Measured properties

Experiment gives Al (for Ag, 615 to 883 K) a diffusion prefactor D0 of 0.13 cm²/s. Experiments find that Nb (Im-3m, bcc, dilute concentration, for D) has a diffusion prefactor D0 of 0.00052 cm²/s.